Laboratory data

Experiments find that P4O10 (at 456 Torr) has a melting point of 569 °C.